Measured properties

| compound | thermal conductivity [W/(m K)], lab-measured |
|---|---|
| Pb20Ge22Se58 (amorphous, 298 K) | 0.364 |
| Ti (commercial purity) | 15.1 |
| KCl (cubic, 250 K) | 8.5 |
| SiO2 (quartz, in the basal plane, 298 K) | 5.4 |
| Al6Si2O13 (mullite, along c, 298 K) | 8 |
| Zr (98% purity, 20 K) | 44 |
| Si3N4 (ceramic, commercial sintered grade Nitrasil, 323 K) | 25 |
| CaCO3 (calcite, in the basal plane, 473 K) | 2.37 |
| Nb4AlC3 (413 MAX phase, 1300 K) | 20 |
| Cr (473 K) | 86 |
| Cu (pure, 113 K) | 451.5 |
| Fe (Im-3m, α, 700 K) | 48.8 |
| AlN (ceramic, sintered at 1600 C with Y2O3-CaO-Li2O aid) | 172 |
| Zn (commercial purity) | 107 |
| CaTiO3 (403 K) | 4.3 |
| Sb (500 K) | 19.5 |
| Ta (normal state; typical value, depends on purity and specimen size, 1 K) | 11 |
| Al2O3 (hexagonal, 1478 K) | 5.44 |
| Sb2Te3 (lattice part, p-type) | 2 |
| Se (hexagonal, along a, 250 K) | 1.5 |
| ZrO2 (film, 1373 K) | 2.34 |
| ZnCr2Se4 (Fd-3m, polycrystal, spinel, hot-pressed, >90% dense, 298 K) | 3.1 |
| Y3Al5O12 (Ia-3d, garnet, undoped, 298 K) | 11 |
| Mo (bcc, 293 K) | 132 |